NaSnF3 (for Sn, 80 K) was studied experimentally, and its quadrupole splitting equals 1.8 mm/s.
As measured, GdFe4B4 (R1+eFe4B4 tetragonal (eta phase), approximate formula, slight rare-earth excess, for Fe, 300 K) is found to have a quadrupole splitting of 0.56 mm/s.
Mg3Si4O10(OH)2 (talc, Fe2+ impurity on M2 site, for Fe, 298 K) was studied experimentally, and its quadrupole splitting equals 2.6 mm/s.
As measured, CuFe2S3 (cubic, tetrahedral Fe2+, for Fe, 298 K) is found to have a quadrupole splitting of 0.2 mm/s.
Fe0.93O (wüstite, rock-salt type, Fe2+ site A, fit with two Fe2+ doublets and Fe3+ singlet, for Fe, 297 K) was studied experimentally, and its quadrupole splitting equals 0.46 mm/s.
Li0.5Mg0.2Cr1.25Fe1.117O4 (ceramic, spinel, tetrahedral A site, magnetic sextet, for Fe, 77 K) was studied experimentally, and its quadrupole splitting equals 0.01 mm/s.
As measured, Fe2O3 (powder, hematite, magnetically split sextet, for Fe, 295 K) is found to have a quadrupole splitting of 0.23 mm/s.
As measured, Eu1.85Sr0.15Cu0.99Fe0.01O4 (polycrystal, T', D site (interstitial oxygen), for Fe, 295 K) is found to have a quadrupole splitting of 0.7 mm/s.